Reported measurements

composition & method & unit cell \\
\hline
NiCo2S4 (Fd-3m, spinel) & experiment & a = 9.392 Å \\
K2NbF7 & experiment & a = 5.846 Å, b = 12.693 Å, c = 8.515 Å \\